For La2C2I2, the band gap is zero. ZnLa2Se4 (E_g = 1.86 eV) is a semiconductor.